Experimental results

In the laboratory, I2 (298 K) shows a standard entropy of 116.5 J/(mol K). In the laboratory, ThOCl2 (orthorhombic, 298 K) shows a standard entropy of 113.6 J/(mol K). According to lab measurements, FeCl2(H2O)4 (monoclinic, 298 K) has a standard entropy of 245.6 J/(mol K). In the laboratory, B2O3 (298 K) shows a standard entropy of 54.05 J/(mol K). In the laboratory, Fe2O3(H2O)3 (amorphous) shows a standard entropy of 209 J/(mol K). In the laboratory, V (298.15 K) shows a standard entropy of 28.91 J/(mol K). In the laboratory, BeO (298.15 K) shows a standard entropy of 14.14 J/(mol K). In the laboratory, Pr (298 K) shows a standard entropy of 73.3 J/(mol K). According to lab measurements, NH4HSe (298.15 K) has a standard entropy of 102.8 J/(mol K). In the laboratory, YH3 (hexagonal, 298 K) shows a standard entropy of 41.9 J/(mol K). In the laboratory, Al (fcc, 298 K) shows a standard entropy of 28.3 J/(mol K). In the laboratory, UB12 (298 K) shows a standard entropy of 139.8 J/(mol K). In the laboratory, HgI2 (red, 298.15 K) shows a standard entropy of 180 J/(mol K). According to lab measurements, NaNO3 (II) has a standard entropy of 116.3 J/(mol K). According to lab measurements, LiAlO2 (P41212, γ, 298.15 K) has a standard entropy of 53.31 J/(mol K). According to lab measurements, Cs2CrO4 (orthorhombic) has a standard entropy of 229 J/(mol K). According to lab measurements, Hg2Br2 (298 K) has a standard entropy of 224 J/(mol K). In the laboratory, Ag2Se (orthorhombic, 298 K) shows a standard entropy of 151 J/(mol K). According to lab measurements, Mg2TiO4 (298 K) has a standard entropy of 103.76 J/(mol K). In the laboratory, MnCl2 (298 K) shows a standard entropy of 118.3 J/(mol K). In the laboratory, Fe(OH)3 (298 K) shows a standard entropy of 107 J/(mol K). In the laboratory, AgSbTe2 (298 K) shows a standard entropy of 204.6 J/(mol K). According to lab measurements, Mg3Si2O5(OH)4 (antigorite, 298 K) has a standard entropy of 222.5 J/(mol K). According to lab measurements, UO2F2 (298 K) has a standard entropy of 135.6 J/(mol K).